Laboratory data

Measurements on VC (fcc, 50 gf load) yield a microindentation hardness of 2100 kgf/mm². Measurements on NbN0.75 (load 50 g) yield a microindentation hardness of 1780 kgf/mm². Measurements on NbB2 (P6/mmm, C32, hexagonal, 50 g load) yield a microindentation hardness of 2600 kgf/mm². Measurements on VSi2 (CrSi2 type, 100 g load) yield a microindentation hardness of 1090 kgf/mm². Measurements on LaB6 (30 g load) yield a microindentation hardness of 2770 kgf/mm². Measurements on Ni3B (load 50 g) yield a microindentation hardness of 1145 kgf/mm². By experiment, one obtains for SiC (ceramic, α, sintered with B and Al additions, about 99% dense) a microindentation hardness of 2558 kgf/mm². Measurements on RhBi4 (α, 10 g load, mean value) yield a microindentation hardness of 105 kgf/mm². Measurements on YbB12 (Fm-3m, UB12 type, 100 g load, 10 s loading time, approximate value, 293 K) yield a microindentation hardness of 1900 kgf/mm². Measurements on ZrC (50 g load) yield a microindentation hardness of 2600 kgf/mm². Measurements on Zr5Si3 (hexagonal, approximate) yield a microindentation hardness of 1335 kgf/mm². Measurements on InP (zinc blende, 20 g load) yield a microindentation hardness of 430 kgf/mm².